Measured properties

formula, source, unit cell
Pb6In10S21 (monoclinic), experimental, "a = 27.629 Å, b = 3.863 Å, c = 15.705 Å"
"Cr2Zr (Fd-3m, C15 Cu2Mg type, high-temperature phase)", experimental, a = 7.207 Å
Sm3Fe0.5SnS7 (hexagonal), experimental, "a = 9.822 Å, c = 6.13 Å"
Ag2BrNO3, experimental, "a = 6.846 Å, b = 5.132 Å, c = 12.823 Å"
KAlSi3O8 (high sanidine), experimental, a = 8.61 Å
"PdSSe (PdS2 type, orthorhombic)", experimental, "a = 5.595 Å, b = 5.713 Å, c = 7.672 Å"
Be3P2 (Mn2O3 type), experimental, a = 10.15 Å
GdCo2.6Ga2.4 (HoNi2.6Ga2.4 type), experimental, "a = 8.852 Å, c = 4.071 Å"
Pb10.6Cu1.8Ag0.2Sb15.3S34.5 (tintinaite), experimental, "a = 22.3 Å, b = 34 Å, c = 4.04 Å"
"WFeSi (P63/mmc, MgZn2 type)", experimental, "a = 4.746 Å, c = 7.63 Å"
"GaN (P63mc, wurtzite, 300 K)", experimental, "a = 3.17 Å, c = 5.16 Å"
"CaMg3(CO3)4 (R32, powder, huntite)", experimental, "a = 9.503 Å, c = 7.821 Å"
Co9S8 (powder), experimental, a = 9.93 Å
"Li0.5Al2.5O4 (spinel, partly disordered cations, Li0.18Al0.82 on tetrahedral sites)", experimental, a = 7.921 Å
Ba2Fe14O22 (Y-type hexaferrite), experimental, "a = 5.9 Å, c = 43.6 Å"
PdGa0.6As0.4 (hexagonal), experimental, c = 3.74 Å
Mg5(CO3)4(OH)2(H2O)4 (hydromagnesite), experimental, "b = 8.98 Å, c = 8.42 Å"
SrSi (CaSi type), experimental, "a = 4.83 Å, b = 11.33 Å, c = 4.04 Å"
"ZnS (P63mc, 6H)", experimental, a = 3.824 Å
"Cu2S (γ, orthorhombic)", experimental, "a = 11.9 Å, b = 27.28 Å, c = 13.41 Å"
KAlSi3O8 (orthoclase), experimental, "a = 8.56 Å, b = 12.96 Å, c = 7.21 Å"
"Na2Ga2SnS6 (α, orthorhombic)", experimental, b = 23.181 Å
Tl2Ba0.6Sr1.4CaCu2O8, experimental, "a = 3.809 Å, c = 28.59 Å"
"CrBe2 (P63/mmc, C14)", experimental, "a = 4.26 Å, c = 6.96 Å"